Laboratory data

compound	superconducting temperature (experimental) [K]
SnMo6Se8 (R-3, Chevrel phase, rhombohedral)	4.8
Si0.263V0.737 (Pm-3n, A15)	15.8